According to lab measurements, ZrSiO4 (I41/amd, zircon, adiabatic modulus) has a pressure derivative of the bulk modulus of 6.5.